Al0.2Ga0.8PO4 (powder, low-cristobalite, along a) was studied experimentally, and its linear thermal expansion coefficient equals 18.8 10⁻⁶/K. BeO (in the basal plane, 301 to 747 K) was studied experimentally, and its linear thermal expansion coefficient equals 7.8 10⁻⁶/K. As measured, Hf2Be21 (polycrystal, 300 to 589 K) is found to have a linear thermal expansion coefficient of 11.7 10⁻⁶/K. CsBr was studied experimentally, and its linear thermal expansion coefficient equals 47.2 10⁻⁶/K. As measured, Po (cubic) is found to have a linear thermal expansion coefficient of 23 10⁻⁶/K. Be3Al2Si6O18 (beryl) was studied experimentally, and its linear thermal expansion coefficient equals 3 10⁻⁶/K. Mo2C (β, hexagonal) was studied experimentally, and its linear thermal expansion coefficient equals 7.8 10⁻⁶/K. Ti (polycrystal, commercially pure, Grade 2, 293 to 408 K) was studied experimentally, and its linear thermal expansion coefficient equals 9.7 10⁻⁶/K. Ni75Al19Nb6 (1273 to 1473 K) was studied experimentally, and its linear thermal expansion coefficient equals 19.2 10⁻⁶/K. ZrN (293 to 953 K) was studied experimentally, and its linear thermal expansion coefficient equals 7.03 10⁻⁶/K. Pu0.29Am0.07Zr0.64 (fcc delta, as-cast, approximate, mean on heating up to about 710 C) was studied experimentally, and its linear thermal expansion coefficient equals 8 10⁻⁶/K. CaF2 (mean over unstated temperature range) was studied experimentally, and its linear thermal expansion coefficient equals 24 10⁻⁶/K. As measured, LiAlSiO4 (β-eucryptite, mean linear, 293 to 973 K) is found to have a linear thermal expansion coefficient of -9 10⁻⁶/K. TiO2 (I41/amd, anatase, along c, 313 K) was studied experimentally, and its linear thermal expansion coefficient equals 8.19 10⁻⁶/K. Be (293 K) was studied experimentally, and its linear thermal expansion coefficient equals 10.97 10⁻⁶/K. As measured, Au0.9Pt0.1 (well-annealed alloy, provisional values, 500 K) is found to have a linear thermal expansion coefficient of 13.4 10⁻⁶/K.